Experimental results

formula	band gap (lab-measured) [eV]
Si (indirect, X valley)	1.17
C (Fd-3m, diamond, natural diamond)	5.47
SrTiO3 (Pm-3m, cubic perovskite, indirect)	3.25
Bi2Te3 (tetradymite)	0.15
AlP (F-43m, zincblende, indirect, 298 K)	2.41
GaAs (experimental value, bulk)	1.42
Li2CdGeS4 (orthorhombic)	3.1
Hg0.554Cd0.446Te (77 K)	0.5